Laboratory data

## YNbO4 (powder, M (monoclinic), Eu-activated phosphor, Li2SO4 flux)
Experimental results
unit cell: a = 7.62 Å, c = 5.3 Å

## WFe2 (P63/mmc, C14)
Experimental results
unit cell: a = 4.74 Å, c = 7.72 Å

## Cu4SnS4 (β, orthorhombic, 298 K)
Experimental results
unit cell: a = 13.57 Å, b = 7.69 Å, c = 6.42 Å

## Co2N (CaCl2 type (C35))
Experimental results
unit cell: a = 2.85 Å, b = 4.61 Å, c = 4.34 Å

## Pb(AsO3)2 (P312, trigonal)
Experimental results
unit cell: a = 4.86 Å, c = 5.48 Å

## Dy (cph)
Experimental results
unit cell: a = 3.59 Å

## Ba5Si4O12(OH)2 (P4/mnc)
Experimental results
unit cell: a = 7.75 Å, c = 11.68 Å

## MnAs (MnP type (B31))
Experimental results
unit cell: a = 6.38 Å

## TiB2 (P6/mmm, C32)
Experimental results
unit cell: a = 3.04 Å, c = 3.23 Å

## LiYF4 (I41/a)
Experimental results
unit cell: a = 5.2 Å, c = 10.73 Å

## DyBa2Cu3O7 (orthorhombic 123)
Experimental results
unit cell: c = 11.67 Å

## SiC (β (cubic))
Experimental results
unit cell: a = 4.35 Å